Experimental results

composition	melting point (measured) [K]
Nd0.025Ba1.95Na0.975Nb5O15	1770
VN1.00 (Fm-3m, B1 (NaCl))	2620
CuAlS2	1580
SeF6 (at 199.9 kPa)	239
Ca (solid II)	1120
Ga2Te5 (incongruent)	755
N2 (β (hexagonal))	63
ErCl3 (AlCl3 type)	1050